Values from experiment

formula, source, unit cell
Hg4GeS6 (low-temperature monoclinic), lab-measured, b = 7.168 Å
"Ca8Na2(PO4)4(SO4)2F2 (P63/m, apatite)", lab-measured, "a = 9.52 Å, c = 6.9 Å"